Reported measurements

Mg2SiO4 (Imma, polycrystal, β, hot-pressed specimen, 298 K) | measured | density 3.44 g/cm³
Fe3(AsO4)2(H2O)8 (C2/m, parasymplesite) | measured | density 3.07 g/cm³
PtO2 (P63/mmc, hexagonal) | measured | density 10.2 g/cm³
InP (F-43m, zinc-blende, X-ray density from lattice constant, 300 K) | measured | density 4.791 g/cm³
Yb0.08Y0.92Al3(BO3)4 | measured | density 3.844 g/cm³
Na1.2K2.8(AlO2)4(SiO2)14(H2O)14.4 (zeolite T, hydrated zeolite) | measured | density 2.12 g/cm³
AlCl3 (298 K) | measured | density 2.48 g/cm³
Tb3Fe28.0Cr1.0H4.2 (C2/m, powder) | measured | density 7.931 g/cm³